[experimental] Ca2Al3Si4 (synthesized at high pressure): superconducting temperature = 6.4 K
[experimental] ThS: superconducting temperature = 0.5 K
[experimental] La1.85Sr0.15Cu0.975Ni0.025O4 (I4/mmm, tetragonal K2NiF4 type, transition midpoint): superconducting temperature = 22.6 K
[experimental] WTe2 (monolayer, Td, electrostatically doped, below 1e13 per cm2): superconducting temperature = 0.7 K